[lab-measured] MnWO4 (monoclinic): Néel temperature = 14.4 K
[lab-measured] Gd2O3 (cubic, approximate): Néel temperature = 1.6 K
[lab-measured] RbNiCl3: Néel temperature = 10 K
[lab-measured] TmS: Néel temperature = 5.18 K
[lab-measured] CaFeO3 (helical spin structure): Néel temperature = 125 K
[lab-measured] YBa2Cu2.8Co0.2O6.45 (powder, second, lower transition: Cu1 chain-site ordering): Néel temperature = 211 K
[lab-measured] K2IrCl6: Néel temperature = 3.05 K
[lab-measured] DyFe6Ge6: Néel temperature = 475 K
[lab-measured] TmFeO3 (distorted perovskite): Néel temperature = 632 K
[lab-measured] HoBa2Cu3O7 (powder, Ho ordering): Néel temperature = 0.19 K
[lab-measured] FeCl2 (hexagonal): Néel temperature = 24 K
[lab-measured] Rb2Mn3(VO4)2CO3 (P-31c, honeycomb substructure; triangular substructure orders at lower temperature): Néel temperature = 77 K
[lab-measured] MnTe (P63/mmc, NiAs (B8_1) type, from susceptibility maximum, resistivity and specific heat anomalies): Néel temperature = 307 K
[lab-measured] DyBa2Cu3O7 (orthorhombic 1-2-3, rare-earth sublattice ordering): Néel temperature = 0.9 K
[lab-measured] Ca2MnO3.75F0.25 (I4/mmm, K2NiF4 type, weak ferromagnetism from canting at low temperature): Néel temperature = 65 K
[lab-measured] NiTiO3 (R-3, ilmenite): Néel temperature = 23 K
[lab-measured] CoCl2(H2O)2 (C2/m, monoclinic): Néel temperature = 17.5 K
[lab-measured] CsMnCl3(H2O)2: Néel temperature = 4.88 K
[lab-measured] Pt2MnGa (Fm-3m, L2_1): Néel temperature = 75 K
[lab-measured] Sm (upper of two magnetic transitions): Néel temperature = 106 K
[lab-measured] LaMnO3 (Pnma, orthorhombic perovskite, approximate): Néel temperature = 150 K
[lab-measured] Fe2O3 (α, rhombohedral, canted sublattices): Néel temperature = 953 K
[lab-measured] MnAlF5: Néel temperature = 2.6 K
[lab-measured] UAs (Fm-3m, NaCl type): Néel temperature = 123 K